Laboratory data

BaBi0.45(CoTi)1.2Fe9.15O19 (ceramic, M-type hexaferrite, sintered at 900 C, not fully dense, 298 K) by measurement -> saturation magnetisation 0.33133 T
Bi0.45Y2.55Fe4GaO12 (film) by measurement -> saturation magnetisation 0.031 T
Co (hexagonal, 0 K) by measurement -> saturation magnetisation 1.8 T
Fe (99.95% purified iron) by measurement -> saturation magnetisation 2.15 T
Fe2O3 (γ, spinel type) by measurement -> saturation magnetisation 0.5 T
EuO (0 K) by measurement -> saturation magnetisation 2.413 T
Fe73.7Si16.6Al9.7 by measurement -> saturation magnetisation 1.1 T
Co0.7Zn0.3Fe2O4 (Fd-3m, polycrystal, spinel, 223 K) by measurement -> saturation magnetisation 0.704 T
Co2MnSi (Fm-3m, full Heusler) by measurement -> saturation magnetisation 1.27 T
Fe2O3 (R-3c, hematite, weak spontaneous moment of canted antiferromagnet, above -25 C, in the basal plane) by measurement -> saturation magnetisation 0.00276 T
Sr2FeMoO6 (orthorhombic) by measurement -> saturation magnetisation 0.25 T
Co (saturation value at 0 K) by measurement -> saturation magnetisation 1.82 T